Measured properties

Measurements on CaB2Si2O8 (danburite, specific gravity, 298 K) yield a density of 3 g/cm³.
Measurements on Mg2SiO4 (olivine) yield a density of 3.28 g/cm³.
Measurements on PbSO4 (288 K) yield a density of 6.393 g/cm³.
By experiment, one obtains for LiMn2O4 (spinel) a density of 4.2 g/cm³.
By experiment, one obtains for N2 (solid, solid nitrogen, cryogenic) a density of 1.026 g/cm³.
By experiment, one obtains for KMgClSO4(H2O)3 (298 K) a density of 2.131 g/cm³.
By experiment, one obtains for ZnIn2Te4 (chalcopyrite type) a density of 5.825 g/cm³.
By experiment, one obtains for Zn2(OH)AsO4(H2O) (P21/c, legrandite) a density of 3.98 g/cm³.
By experiment, one obtains for BeAl2O4 (Pnma, chrysoberyl, synthetic) a density of 3.7 g/cm³.
Measurements on Mg2Si (cubic, 298 K) yield a density of 1.94 g/cm³.
By experiment, one obtains for TiO2 (I41/amd, anatase, printed as specific gravity) a density of 3.9 g/cm³.
By experiment, one obtains for BeAl2O4 (Pnma, chrysoberyl, approximate specific gravity of mineral) a density of 3.74 g/cm³.